Experimental results

## MgAl2O4 (Fd-3m, cubic spinel)
Experimental results
unit cell: a = 8.06 Å

## Pu (α, 296 K)
Experimental results
unit cell: a = 6.184 Å

## Cs4Th(NCS)8(H2O)2 (monoclinic)
Experimental results
unit cell: a = 13.52 Å

## PrB4 (P4/mbm, UB4 type)
Experimental results
unit cell: a = 7.246 Å, c = 4.121 Å

## PtF4 (monoclinic)
Experimental results
unit cell: a = 6.68 Å, b = 6.68 Å, c = 5.71 Å

## (Pb4O2Al(OH)5)2(S2O3)2H2(S2O3)(H2O)5 (dinilawiite)
Experimental results
unit cell: a = 17.41 Å, b = 9.219 Å, c = 21.698 Å

## Sr3AlO4F (I4/mcm)
Experimental results
unit cell: a = 6.782 Å, c = 11.144 Å

## Tl2Sr2CaCu2O8
Experimental results
unit cell: a = 3.793 Å, c = 28.28 Å

## CaSO4(H2O)0.5 (powder, bassanite, deuterated, 298 K)
Experimental results
unit cell: c = 12.671 Å

## Ce0.67Th0.33S (Fm-3m, NaCl type)
Experimental results
unit cell: a = 5.737 Å

## Ca13Si10O28(OH)2F8(H2O)6 (R-3, zeophyllite, pseudo-hexagonal cell)
Experimental results
unit cell: a = 9.36 Å, c = 36.48 Å

## YBa2Cu2.85Ni0.15O7 (ceramic, nominal composition, oxygen content 7-delta)
Experimental results
unit cell: a = 3.833 Å, b = 3.878 Å, c = 11.673 Å